Experimental results

Experiments find that Ge (for Fe) has an activation energy of diffusion of 1.1 eV.
Experiments find that Ni(OH)2 (for Ni, 298 to 368 K) has an activation energy of diffusion of 0.61 eV.
Experiments find that CdSb (for Fe) has an activation energy of diffusion of 0.74 eV.
Experiment gives SiO2 (amorphous, silica glass, for D2, 573 to 1273 K) an activation energy of diffusion of 0.46 eV.
Experiment gives Ni (for D) an activation energy of diffusion of 0.41 eV.
Experiments find that InSb (for Cu, 413 to 783 K) has an activation energy of diffusion of 0.37 eV.
Experiment gives Fe (Fm-3m, fcc, for C) an activation energy of diffusion of 1.4 eV.
Experiments find that Ni0.732Al0.268 (Pm-3m, L1_2 (Cu3Au type), for Ni, 1193 to 1553 K) has an activation energy of diffusion of 3.1 eV.
Experiment gives ZnSe (maximum Se2 pressure, for Se, 1273 to 1423 K) an activation energy of diffusion of 2.7 eV.
Experiment gives U (γ, for U) an activation energy of diffusion of 1.1 eV.
Experiment gives Al (0.015 at% Be, for Be, 773 to 928 K) an activation energy of diffusion of 1.7 eV.
Experiment gives Si (interstitial oxygen; same value for 300-400 C, for O, 973 to 1473 K) an activation energy of diffusion of 2.5 eV.
Experiment gives Mg (lattice self-diffusion, for Mg) an activation energy of diffusion of 1.4 eV.
Experiment gives CdSe (saturated Se pressure, for Se, 973 to 1273 K) an activation energy of diffusion of 1.6 eV.
Experiment gives Si (for Sb, 1463 to 1671 K) an activation energy of diffusion of 4 eV.
Experiments find that GaAs (for Se) has an activation energy of diffusion of 4.2 eV.
Experiments find that Si (float-zone Si, K implanted at 50 keV at room temperature, for K, 773 to 1073 K) has an activation energy of diffusion of 0.8 eV.
Experiments find that Si (for B) has an activation energy of diffusion of 3.9 eV.
Experiment gives Au0.5Ni0.5 (for Au, 1078 to 1213 K) an activation energy of diffusion of 1.9 eV.
Experiments find that Be (for Fe, 973 to 1349 K) has an activation energy of diffusion of 2.2 eV.
Experiments find that CdTe (n- and p-type, above 490 C, near minimum total pressure, for O) has an activation energy of diffusion of 0.1 eV.
Experiment gives Sn (for Sn, along a) an activation energy of diffusion of 1.1 eV.
Experiment gives Fe (Fm-3m, γ, fcc, interstitial, for N) an activation energy of diffusion of 1.7 eV.
Experiments find that CsI (for Cs) has an activation energy of diffusion of 1.5 eV.